compound, source, bulk modulus [GPa]
"Ca3Cr2Si3O12 (powder, uvarovite, isothermal)", lab-measured, 162
"Na0.95Ba0.05Nb0.95Ti0.05O3 (Pmc21, powder, orthorhombic ferroelectric Pmc21, B' fixed at 4, 298 K)", lab-measured, 164
"KCoF3 (Pm-3m, perovskite, isothermal, 298 K)", lab-measured, 75
Cu0.9547Zn0.0453, lab-measured, 134
"Au (Fm-3m, fcc, 300 K)", lab-measured, 173
"Pt (polycrystal, annealed, commercial purity)", lab-measured, 280
Fe (α (bcc)), lab-measured, 162
"PbCrO3 (Pm-3m, cubic perovskite, low-pressure phase, equation-of-state fit with pressure derivative fixed at 4, 298 K)", lab-measured, 59
CdSe, lab-measured, 53
"H2 (solid, 0 K)", lab-measured, 0.19
Fe (approximate), lab-measured, 163
Fe (from single-crystal elastic constants), lab-measured, 173
V2AlC, lab-measured, 152
W, lab-measured, 299
"LiCl (Fm-3m, rocksalt, isothermal, from compiled elastic constants, 298 K)", lab-measured, 30
"Cu2O (cuprite, adiabatic, 300 K)", lab-measured, 110
"Fe3Al2Si3O12 (almandine, isothermal)", lab-measured, 175
"SnO2 (cassiterite, isothermal, pressure derivative assumed 7)", lab-measured, 218
V (isothermal), lab-measured, 176
"Gd3Ga5O12 (garnet, Hill average of single-crystal constants, adiabatic, 293 K)", lab-measured, 173
"LiF (Fm-3m, NaCl type, mean cation polyhedral modulus, equals crystal's by symmetry)", lab-measured, 66
CaMgSi2O6 (pyroxene), lab-measured, 107
"MgSiO3 (orthorhombic, adiabatic, Hill average from single-crystal constants, 298 K)", lab-measured, 108
"Ti2GaN (hexagonal, fit to compression data up to about 50 GPa)", lab-measured, 189